Ti2Pd3 (incongruent) | experimental | melting point 1330 °C
RbCdCl3 (congruent) | experimental | melting point 514 °C
RbGaCl4 | experimental | melting point 330 °C
POCl3 | experimental | melting point 1 °C
NiCl2 (under own vapour pressure above 1 atm) | experimental | melting point 1001 °C
Sb (trigonal) | experimental | melting point 630.5 °C
Rb3Cr2Cl9 | experimental | melting point 874 °C
Al2O3 | experimental | melting point 2032 °C
FeTi (CsCl type) | experimental | melting point 1317 °C
KOH | experimental | melting point 405 °C
SO2 | experimental | melting point -73.5 °C
Na2MnCl4 (incongruent) | experimental | melting point 446 °C
W | experimental | melting point 3405 °C
NbB2 (P6/mmm, ε, AlB2 type) | experimental | melting point 2900 °C
TlCoCl3 | experimental | melting point 430 °C
FeSb2 (incongruent (peritectic)) | experimental | melting point 728 °C